- Be13Mg: melting point (measured) 960 °C
- N2H5NO3 (solid, unstable form): melting point (measured) 62 °C
- NiTi: melting point (measured) 1300 °C
- NH4N(NO2)2 (solid): melting point (measured) 93.5 °C
- Pa: melting point (measured) 1572 °C
- YbPb3 (Pm-3m, AuCu3 type): melting point (measured) 740 °C
- NaPF6: melting point (measured) 300 °C
- KAsO3: melting point (measured) 650 °C
- BaB6: melting point (measured) 2230 °C
- ClF4Sb2F11 (congruent): melting point (measured) 64 °C
- CaAl2Si2O8 (lime feldspar): melting point (measured) 1550 °C
- Ba2SiO4: melting point (measured) 1760 °C
- RuO4 (brown modification): melting point (measured) 27 °C
- Er2SnSe4 (incongruent): melting point (measured) 867 °C
- WBe2 (approximate): melting point (measured) 2250 °C
- Mg2SiO4 (Pnma, forsterite): melting point (measured) 1895 °C